Values from experiment

| compound | thermal conductivity [W/(cm K)], measured |
|---|---|
| C (Fd-3m, diamond, natural, type I (nitrogen-containing), 293 K) | 9 |
| SnO2 (ceramic, 98 wt% SnO2, bulk density 6.62 g/cm3, 420 K) | 0.22 |
| Ti0.02Mg0.75Fe0.41Al1.85O4 (Fd-3m, spinel, 85.19 K) | 0.03 |
| InAs (polycrystal, 300 K) | 0.25 |